{"formula": "FeS2 (fit at T near theta/2, calorimetric)", "source": "experimental", "Debye temperature [K]": 630}
{"formula": "Al (low-temperature limit, calorimetric)", "source": "experimental", "Debye temperature [K]": 426}
{"formula": "La1.85Sr0.15CuO4 (nominal O4, calorimetric)", "source": "experimental", "Debye temperature [K]": 450}
{"formula": "ZnSe (F-43m, sphalerite, 0 K)", "source": "experimental", "Debye temperature [K]": 278}
{"formula": "NdN", "source": "experimental", "Debye temperature [K]": 300}
{"formula": "MnO (elastic, 300 K)", "source": "experimental", "Debye temperature [K]": 534}
{"formula": "GaAs (cubic, 300 K)", "source": "experimental", "Debye temperature [K]": 345}
{"formula": "Mo (298 K)", "source": "experimental", "Debye temperature [K]": 377}
{"formula": "Al2O3 (R-3c, sapphire, 298 K)", "source": "experimental", "Debye temperature [K]": 990}
{"formula": "Au (zero-temperature limit, elastic)", "source": "experimental", "Debye temperature [K]": 161.6}
{"formula": "Au", "source": "experimental", "Debye temperature [K]": 167}
{"formula": "ZnSe", "source": "experimental", "Debye temperature [K]": 276}
{"formula": "Y (from data near half the Debye temperature, calorimetric)", "source": "experimental", "Debye temperature [K]": 230}
{"formula": "Al (approximate value)", "source": "experimental", "Debye temperature [K]": 420}
{"formula": "Zn3P2 (tetragonal)", "source": "experimental", "Debye temperature [K]": 320}
{"formula": "SnTe (Fm-3m, cubic)", "source": "experimental", "Debye temperature [K]": 140}